Laboratory data

TiCl2 (CdI2 type) was studied experimentally, and its formation enthalpy equals -114 kcal/mol.

VC0.88 (298 K) was studied experimentally, and its formation enthalpy equals -24 kcal/mol.